Measured properties

Gd2Y4Fe23 (Fm-3m, powder, Th6Mn23 type) was studied experimentally, and its Curie temperature equals 544 K.

Ba4Zn2Fe36O60 was studied experimentally, and its Curie temperature equals 673 K.

Fe7Se8 was studied experimentally, and its Curie temperature equals 483 K.

As measured, Co2MnGa0.5Sn0.5 is found to have a Curie temperature of 770 K.